Experimental results

## PbZr0.53Ti0.47O3 (film, sol-gel film, 390 nm thick)
Lab-measured results
static permittivity: 570

## Al6Si2O13 (mullite)
Lab-measured results
static permittivity: 7

## HgSb4S8 (livingstonite, at microwave frequency, natural crystal, in the basal plane, 295 K)
Lab-measured results
static permittivity: 27

## CaCO3 (calcite, Iceland spar, along c)
Lab-measured results
static permittivity: 8

## Lu2O3 (film)
Lab-measured results
static permittivity: 12

## AgNO3 (at 500 kHz, 293 K)
Lab-measured results
static permittivity: 9

## Al2SiO4F2 (topaz, colourless, along c)
Lab-measured results
static permittivity: 6.4

## MgO (bulk material, approximate)
Lab-measured results
static permittivity: 9.8

## CsBr (Pm-3m, CsCl structure, at 1.6 kHz, 298 K)
Lab-measured results
static permittivity: 6.4

## Bi0.34Pb0.66Sc0.34Ti0.66O3 (film, tetragonal perovskite, sol-gel 250 nm film on Pt/Ti/SiO2/Si, single crystallization process, loss 0.08)
Lab-measured results
static permittivity: 1610

## SiC (P63mc, 4H, along c)
Lab-measured results
static permittivity: 10

## Sr2La4Ti5O18 (ceramic, microwave)
Lab-measured results
static permittivity: 48